Measured properties

Q: What unit cell has been measured for TiNBr (FeOCl type)?
A: a = 3.927 Å, b = 3.349 Å, c = 8.332 Å.

Q: What unit cell has been measured for Zn3(PO4)2(H2O)4 (hopeite)?
A: a = 10.66 Å, b = 18.36 Å, c = 5.04 Å.

Task: give the experimental result for Rb2WBr6 (cubic).
Answer: unit cell a = 10.5 Å

Q: What unit cell has been measured for CuKPO4?
A: a = 8.278 Å.